Values from experiment

| composition | pressure derivative of the bulk modulus, measured |
|---|---|
| CsBr | 6 |
| Ar (solid) | 7.8 |
| CsCl (isothermal) | 4.8 |
| TiO2 (P42/mnm, rutile) | 6.8 |
| C (Fd-3m, diamond, adiabatic) | 4 |
| Cu (79 K) | 5.3 |
| MgF2 (P42/mnm, polycrystal, rutile, 298 K) | 5.1 |
| KI (6-coordinate) | 5.4 |
| RbCl (Fm-3m, rock salt, isothermal, 300 K) | 5.5 |
| Al2O3 (R-3c, corundum) | 4 |
| Mg0.88Fe0.12SiO3 (Pnma, powder, perovskite, isothermal, no pressure medium, 298 K) | 3.9 |
| MgSiO3 (Pnma, perovskite (GdFeO3 type)) | 3.9 |